Q: What unit cell has been measured for CeCoB (P-31m, 298 K)?
A: a = 8.61 Å, c = 5.54 Å.